Reported measurements

compound & method & superconducting temperature [K] \\
\hline
TlBa1.2La0.8CuO5 (P4/mmm, highest Tc) & experiment & 52 \\
Zr0.25Nb0.75 (bcc) & experiment & 10.8 \\
Al5Nb34Ti35V5Zr21 (bcc) & experiment & 6.47 \\
HfN (Fm-3m, NaCl type) & experiment & 8.4 \\
V3Si (film, single-phase diffusion coating on vanadium wire, annealed at 1220 C) & experiment & 17 \\
Ba2YCu3O7 (nominal rounded value) & experiment & 90 \\
TiN (cubic) & experiment & 5.6 \\
SmBa2Cu3O7 (onset; nominal O7) & experiment & 89 \\
Tl0.5Pb0.5Sr2CuO5 (P4/mmm, approximate maximum value) & experiment & 40 \\
Hg0.8Tl0.2Ba2Ca2Cu3O8.33 & experiment & 138 \\
ZrS (Fm-3m, NaCl type, 20% vacancies) & experiment & 3.3 \\
Tl0.7Pb0.3Sr1.8La0.2Ca0.8Y0.2Cu2O7 (P4/mmm, polycrystal, 1212, nominal composition, optimal doping) & experiment & 103 \\
SN (poly(sulfur nitride)) & experiment & 0.26 \\
Tl2Ba2CaCu2O8 (powder, O8-delta, oxygen reduced by Ar anneal at 200 C) & experiment & 99 \\
NbB (α-TlI type) & experiment & 8.25 \\
EuBa2Cu3O7 & experiment & 92 \\